Values from experiment

As measured, ZnO (film, 1.4e+20 carriers per cm³, Al-doped, aerosol-assisted CVD from methanol) is found to have an electron mobility of 9 cm²/(V s).
Te was studied experimentally, and its electron mobility equals 1700 cm²/(V s).
ZnO (n-type) was studied experimentally, and its electron mobility equals 230 cm²/(V s).
As measured, ZnO (approximate, heavily doped n-type, 298 K) is found to have an electron mobility of 100 cm²/(V s).
As measured, Ga2O3 (C2/m, film, 4.8e+17 carriers per cm³, β, n-type, LPCVD on off-axis c-sapphire, highest of series) is found to have an electron mobility of 107 cm²/(V s).
As measured, Ge (bulk, undoped, 298 K) is found to have an electron mobility of 3900 cm²/(V s).
As measured, SiC (P63mc, 4H, 298 K) is found to have an electron mobility of 800 cm²/(V s).
As measured, Si (lightly doped, 300 K) is found to have an electron mobility of 1400 cm²/(V s).
SiC (P63mc, film, 1.5e+18 carriers per cm³, 6H, N-doped, homoepitaxial, Hall) was studied experimentally, and its electron mobility equals 198 cm²/(V s).
As measured, GaP (F-43m, zincblende, carrier density below 1e15 cm-3, 300 K) is found to have an electron mobility of 200 cm²/(V s).
As measured, TiO2 (P42/mnm, film, rutile, polycrystalline film) is found to have an electron mobility of 0.1 cm²/(V s).
As measured, Si (1e+17 carriers per cm³, doped, 1e17 cm-3) is found to have an electron mobility of 700 cm²/(V s).